Measurements on CuSbS2 yield a melting point of 535 °C.

By experiment, one obtains for W5Si3 a melting point of 2340 °C.

By experiment, one obtains for CrPO4 a melting point of 1850 °C.

Measurements on Ce3S4 yield a melting point of 2080 °C.

Measurements on CaSiO3 (pseudowollastonite (α)) yield a melting point of 1540 °C.

By experiment, one obtains for Na2SiO3 (congruent) a melting point of 1080 °C.

By experiment, one obtains for I (rounded to nearest 10 C) a melting point of 110 °C.

Measurements on Ni3Sn4 (C2/m, Ni3Sn4 type, incongruent, peritectic) yield a melting point of 798 °C.

By experiment, one obtains for CoCl2 a melting point of 721 °C.

Measurements on NaI (Fm-3m, NaCl type) yield a melting point of 651 °C.

By experiment, one obtains for AgCl (Fm-3m, NaCl type) a melting point of 458 °C.

Measurements on Pb5(PO4)3Cl yield a melting point of 1156 °C.

By experiment, one obtains for B13C2 (congruent) a melting point of 2490 °C.

Measurements on Zn3As2 (Pn-3m, cubic) yield a melting point of 1015 °C.

By experiment, one obtains for ZnTe (cubic) a melting point of 1297 °C.

Measurements on Xe (solid) yield a melting point of -111.9 °C.

By experiment, one obtains for K4CdBr6 a melting point of 325 °C.

Measurements on NH4NO3(NH3)3 (solid, congruent, ammoniate in salt-ammonia system) yield a melting point of -40 °C.

Measurements on TaF5 (monoclinic) yield a melting point of 95.1 °C.

Measurements on Ti5Si4 (incongruent) yield a melting point of 1920 °C.

By experiment, one obtains for VC0.85 (maximum of the system) a melting point of 2700 °C.

By experiment, one obtains for MgTiO3 (rhombohedral) a melting point of 1690 °C.

Measurements on ZnSnP2 (congruent) yield a melting point of 968 °C.

Measurements on Ca4Al2MgSi3O14 (melilite) yield a melting point of 1390 °C.

By experiment, one obtains for Pd0.9475Ru0.0525 a melting point of 1590 °C.

Measurements on ZrCl4 (under 25 standard pressures, sublimes at 1 atm) yield a melting point of 437 °C.

Measurements on FeCl3 yield a melting point of 306 °C.

Measurements on MgY (Pm-3m, CsCl type, incongruent, peritectic) yield a melting point of 935 °C.

Measurements on LiCl yield a melting point of 609 °C.

Measurements on Rb3GdF6 (congruent) yield a melting point of 962 °C.

Measurements on LiH (99.6-99.9% pure samples) yield a melting point of 690.8 °C.

Measurements on Pd2Si yield a melting point of 1400 °C.